Values from experiment

Experiment gives CdSe (wurtzite, direct, T up to about 10 K, 10 K) a band gap of 1.84 eV.
Experiments find that B4C (icosahedral) has a band gap of 2.0 eV.
Experiment gives ZnS (Ag-activated scintillator, 300 K) a band gap of 3.6 eV.
Experiment gives Si (298 K) a band gap of 1.11 eV.
Experiments find that InN (F-43m, zincblende, 0 K) has a band gap of 0.6 eV.
Experiments find that Te (trigonal, 300 K) has a band gap of 0.33 eV.
Experiments find that AlP (F-43m, zincblende) has a band gap of 2.51 eV.
Experiment gives Na2KSb (p-type) a band gap of 1.0 eV.
Experiment gives Se (amorphous, film, stabilized a-Se, vacuum deposited) a band gap of 2.2 eV.
Experiments find that Cs2TiBr6 has a band gap of 1.82 eV.
Experiment gives AgGaS2 (bulk) a band gap of 2.5 eV.
Experiment gives GaSb (E0 transition, optical measurement, 298 K) a band gap of 0.7 eV.
Experiments find that AlP (F-43m, zincblende, reflectivity and transmission, 77 K) has a band gap of 2.58 eV.
Experiment gives Bi2O3 (n-type) a band gap of 2.8 eV.
Experiments find that CuBi2O4 has a band gap of 1.48 eV.
Experiment gives C (Fd-3m, diamond) a band gap of 5.49 eV.
Experiment gives TaON (approximate value) a band gap of 2.5 eV.
Experiment gives AgBr (indirect, optical absorption, 4.2 K) a band gap of 2.71 eV.
Experiment gives SnO2 (approximate, weak absorption at edge) a band gap of 3.6 eV.
Experiment gives CuNbO3 (monoclinic) a band gap of 2.0 eV.
Experiment gives BN (h-BN, listed as 2D material) a band gap of 5.9 eV.
Experiments find that Mg2Ge (Fm-3m, CaF2 type, indirect, optical) has a band gap of 0.57 eV.
Experiment gives ZnO (film, anodic passive film on the metal) a band gap of 3.2 eV.
Experiments find that CdAs2 (tetragonal, in the basal plane, 0 K) has a band gap of 1.04 eV.